- Ca2CuO2Cl2: Néel temperature (experimental) 247 K
- Mn0.5V0.5Te (P63/mmc, NiAs type): Néel temperature (experimental) 220 K
- GdBi: Néel temperature (experimental) 28 K
- Pr2B5 (P21/c): Néel temperature (experimental) 15.1 K
- Pr0.75Na0.25MnO3 (pseudo-CE type order, approximate, at 0.01 T): Néel temperature (experimental) 181 K
- Pu2O3 (P-3m1, β, hexagonal La2O3 type): Néel temperature (experimental) 19 K
- Cr0.95Re0.05: Néel temperature (experimental) 573 K
- La2CuO4 (specific-heat sample): Néel temperature (experimental) 316 K